Task: give the experimental result for SnO2 (highest reported value).
Answer: electron mobility 240 cm²/(V s)

Task: give the experimental result for CoSb3 (Im-3, skutterudite, 298 K).
Answer: electron mobility 70 cm²/(V s)

Q: What electron mobility has been measured for GaAs (film, S-implanted annealed layer, sheet density 7e11 cm-2, 70 K)?
A: 17000 cm²/(V s).

Q: What electron mobility has been measured for BaSi2 (film, 5e+15 carriers per cm³, 250 nm epitaxial film on Si(111), a axis normal to surface, 200 nm grains, Hall, 300 K)?
A: 816 cm²/(V s).

Q: What electron mobility has been measured for GaN?
A: 600 cm²/(V s).

Task: give the experimental result for GaAs (approximate, depends on doping and preparation).
Answer: electron mobility 8500 cm²/(V s)

Q: What electron mobility has been measured for GaN (film, 5.3e+17 carriers per cm³, n-type, Si-doped epitaxial film on sapphire, Hall)?
A: 370 cm²/(V s).

Task: give the experimental result for GaSb (F-43m, zincblende, 300 K).
Answer: electron mobility 5000 cm²/(V s)

Q: What electron mobility has been measured for InP (film, 5.3e+15 carriers per cm³, undoped, 3 um GSMBE layer, Hall, 300 K)?
A: 3700 cm²/(V s).

Q: What electron mobility has been measured for GaP (impurity concentration 1e18 cm-3, 300 K)?
A: 60 cm²/(V s).

Q: What electron mobility has been measured for InN (film, 5e+18 carriers per cm³, n-type, reactively sputtered on glass or NaCl)?
A: 20 cm²/(V s).

Task: give the experimental result for In2O3 (Ia-3, bixbyite, n-type, gas-phase grown, maximum observed, Hall, 298 K).
Answer: electron mobility 110 cm²/(V s)

Q: What electron mobility has been measured for InP (film, 1e+15 carriers per cm³, n-type epitaxial layer, carriers = net donor density, Hall, 300 K)?
A: 5500 cm²/(V s).

Task: give the experimental result for TiO2 (P42/mnm, rutile, Nb-doped, along a, Hall, 300 K).
Answer: electron mobility 0.2 cm²/(V s)

Q: What electron mobility has been measured for Al0.1Ga0.9As (film, 1e+14 carriers per cm³, n-type, unintentionally doped, MOVPE at 720 C, 77 K)?
A: 4800 cm²/(V s).

Q: What electron mobility has been measured for GaAs (largest measured, nearly pure, 300 K)?
A: 8800 cm²/(V s).

Task: give the experimental result for GaN (P63mc, wurtzite, low doping, approximate, 298 K).
Answer: electron mobility 900 cm²/(V s)

Task: give the experimental result for InP (film, 1.6e+17 carriers per cm³, n-type epilayer grown by CBE, Hall).
Answer: electron mobility 2277 cm²/(V s)

Q: What electron mobility has been measured for GaN (film, 1.3e+17 carriers per cm³, undoped, 1.3 um epitaxial layer on 6H-SiC, Hall, 300 K)?
A: 612 cm²/(V s).

Q: What electron mobility has been measured for As2S3 (298 K)?
A: 1 cm²/(V s).

Q: What electron mobility has been measured for SiC (P63mc, 6H, 298 K)?
A: 370 cm²/(V s).

Task: give the experimental result for InN (film, 3e+16 carriers per cm³, n-type, reactively sputtered on glass or silicon, 150 K).
Answer: electron mobility 5000 cm²/(V s)

Task: give the experimental result for Fe2O3.
Answer: electron mobility 0.2 cm²/(V s)

Q: What electron mobility has been measured for Ge (nearly pure, intrinsic, 300 K)?
A: 3900 cm²/(V s).

Q: What electron mobility has been measured for Hg0.828Cd0.172Te (7.6e+15 carriers per cm³, n-type, 77 K)?
A: 240000 cm²/(V s).

Q: What electron mobility has been measured for GaAs (film, 4.5e+13 carriers per cm³, ultrapure n-type, AsCl3-VPE-grown, Hall, 77 K)?
A: 201000 cm²/(V s).

Task: give the experimental result for GaN (P63mc, 1e+16 carriers per cm³, 2H, n-type, donor doping 1e16 cm-3, 300 K).
Answer: electron mobility 900 cm²/(V s)

Task: give the experimental result for InAs (undoped, low field).
Answer: electron mobility 33000 cm²/(V s)

Q: What electron mobility has been measured for C (diamond)?
A: 1900 cm²/(V s).

Task: give the experimental result for InAs (highest experimental value, Hall, 77 K).
Answer: electron mobility 120000 cm²/(V s)

Task: give the experimental result for GaN (300 K).
Answer: electron mobility 990 cm²/(V s)

Task: give the experimental result for InSb (maximum value, uncompensated, donors up to 1e16 cm-3, 298 K).
Answer: electron mobility 77000 cm²/(V s)